Values from experiment

C (Fd-3m, diamond, 84.8 to 194.1 K) | experimental | linear thermal expansion coefficient 0.18 10⁻⁶/K
Cu (99.95% Cu, 293 to 573 K) | experimental | linear thermal expansion coefficient 17.7 10⁻⁶/K